Values from experiment

SnS (Pnma, orthorhombic) by measurement -> smallest direct gap 1.3 eV
Ga2O3 (ε (κ)) by measurement -> smallest direct gap 5.0 eV